Values from experiment

[measured] SnTe (Fm-3m, NaCl type, along [110], 298 K): Young's modulus = 33 GPa
[measured] Al (80 K): Young's modulus = 78 GPa
[measured] Nb50Ni50 (amorphous): Young's modulus = 141 GPa
[measured] Ti (773 K): Young's modulus = 80 GPa
[measured] AlN (ceramic, 98% purity): Young's modulus = 345 GPa
[measured] SiO2 (amorphous, synthetic quartz glass): Young's modulus = 73 GPa
[measured] MgO (computed from measured single-crystal elastic constants, along [110], 298 K): Young's modulus = 316 GPa
[measured] SiC (ceramic, mixed 4H and 6H, 1 wt% C added, 0.22 wt% O in powder, mainly 6H): Young's modulus = 440 GPa
[measured] SiO2 (quartz, 298 K): Young's modulus = 110 GPa
[measured] CsBr (polycrystal, Hill average computed from single-crystal elastic constants, 80 K): Young's modulus = 26 GPa
[measured] Si3N4 (amorphous, film, PECVD, 303 K): Young's modulus = 140 GPa
[measured] SiC (ceramic, sintered, coarse-grained, 0.5-0.6% porosity): Young's modulus = 410 GPa
[measured] Ti (P63/mmc, polycrystal, α, commercially pure, grade 3): Young's modulus = 103 GPa
[measured] Mo (bcc, average): Young's modulus = 324 GPa
[measured] ZnSe (polycrystal, chemical vapor deposited, 293 K): Young's modulus = 70 GPa
[measured] Al (298 K): Young's modulus = 71 GPa
[measured] Rh (Fm-3m, fcc): Young's modulus = 379 GPa
[measured] Co85P15 (amorphous): Young's modulus = 120 GPa
[measured] Al (along [100]): Young's modulus = 64 GPa
[measured] SrMoO4: Young's modulus = 87 GPa
[measured] U: Young's modulus = 186 GPa
[measured] W (wire, tensile modulus): Young's modulus = 410 GPa
[measured] V: Young's modulus = 125 GPa
[measured] Sn (polycrystal, cast): Young's modulus = 46 GPa